Distrontium iridium tetroxide is a semiconductor with a band gap of approximately 0.62 eV. The band gap of IrV2 is 0 eV, as it is metallic.